Measured properties

## Al0.5Ga0.5PO4 (powder, low-cristobalite, along a)
Experimental results
linear thermal expansion coefficient: 19 10⁻⁶/K

## Mg2Al4Si5O18 (α-cordierite, 298 to 973 K)
Experimental results
linear thermal expansion coefficient: 2.6 10⁻⁶/K

## PbTi0.48Zr0.52O3 (along 3, 400 K)
Experimental results
linear thermal expansion coefficient: 2 10⁻⁶/K

## TiO2 (P42/mnm, rutile, along a, 299 to 513 K)
Experimental results
linear thermal expansion coefficient: 7.9 10⁻⁶/K

## Cd (in the basal plane, 4 K)
Experimental results
linear thermal expansion coefficient: 0.004 10⁻⁶/K

## BN (ceramic, hot-pressed, parallel to pressing direction, 293 to 1273 K)
Experimental results
linear thermal expansion coefficient: 8.6 10⁻⁶/K

## Os (P63/mmc, hcp)
Experimental results
linear thermal expansion coefficient: 4.6 10⁻⁶/K

## Co (averaged over directions, 100 K)
Experimental results
linear thermal expansion coefficient: 6.9 10⁻⁶/K

## Nd2Se3 (300 to 800 K)
Experimental results
linear thermal expansion coefficient: 14 10⁻⁶/K

## CaMgB2O5 (kurchatovite)
Experimental results
linear thermal expansion coefficient: 10 10⁻⁶/K

## ZrO2 (monoclinic, along a, 300 to 1383 K)
Experimental results
linear thermal expansion coefficient: 8.7 10⁻⁶/K

## Be (along c, 473 K)
Experimental results
linear thermal expansion coefficient: 12 10⁻⁶/K

## Al2TiO5 (along c)
Experimental results
linear thermal expansion coefficient: 12 10⁻⁶/K

## Al2O3 (R-3c, corundum, ruby, lightly Cr-doped, in the basal plane, 298 K)
Experimental results
linear thermal expansion coefficient: 5 10⁻⁶/K

## Sn (I41/amd, β (white))
Experimental results
linear thermal expansion coefficient: 21 10⁻⁶/K

## HfC (Fm-3m, rocksalt, 298 K)
Experimental results
linear thermal expansion coefficient: 6.1 10⁻⁶/K

## Si3N4 (ceramic, pressureless sintered, 293 to 1273 K)
Experimental results
linear thermal expansion coefficient: 3.5 10⁻⁶/K

## Be (polycrystal, vacuum hot-pressed, grade O-30)
Experimental results
linear thermal expansion coefficient: 11 10⁻⁶/K

## Co (hexagonal, along c, 288 to 373 K)
Experimental results
linear thermal expansion coefficient: 16 10⁻⁶/K

## FeF2 (P42/mnm, rutile, along c, 683 K)
Experimental results
linear thermal expansion coefficient: -10 10⁻⁶/K

## Mg2Al4Si5O18 (μ-cordierite, 298 to 1273 K)
Experimental results
linear thermal expansion coefficient: 4.7 10⁻⁶/K

## NbC (Fm-3m, B1 (NaCl), MC_x)
Experimental results
linear thermal expansion coefficient: 6.6 10⁻⁶/K

## U (293 to 884 K)
Experimental results
linear thermal expansion coefficient: 20 10⁻⁶/K

## Zn (300 K)
Experimental results
linear thermal expansion coefficient: 30 10⁻⁶/K